Laboratory data

## FeSO3(H2O)3
Measured results
unit cell: a = 6.591 Å, b = 8.691 Å, c = 8.709 Å